Th3P4 (E_g = 0.43 eV) is a narrow-gap material.

ThS is a metal, with no gap.